Reported measurements

MgNd6Si2S14 (hexagonal, X-ray density) by measurement -> density 4.602 g/cm³
Ba5Fe9S18 (P4/ncc, X-ray density) by measurement -> density 3.89 g/cm³
Al2O3 (R-3c, corundum, specific gravity, natural mineral) by measurement -> density 3.99 g/cm³
Mg3P2 (cubic, anti-Mn2O3 type) by measurement -> density 2.06 g/cm³
Cu3SbS4 (disordered zincblende, high-temperature phase) by measurement -> density 4.71 g/cm³
MgCO3 (hexagonal) by measurement -> density 3.01 g/cm³
Ar (solid, 20 K) by measurement -> density 1.764 g/cm³
FeTiO3 (R-3, ilmenite, calculated from X-ray cell) by measurement -> density 4.79 g/cm³
Al2SiO5 (Pnma, sillimanite, specific gravity, natural mineral) by measurement -> density 3.23 g/cm³
NaI(H2O)2 (293.95 K) by measurement -> density 2.448 g/cm³
Ba7.72Ga13.96Si32.32 (Pm-3n, polycrystal, type-I clathrate, spark plasma sintered sample, 298 K) by measurement -> density 4.236 g/cm³
FeSiO3 (P21/c, clinoferrosilite (monoclinic)) by measurement -> density 3.9 g/cm³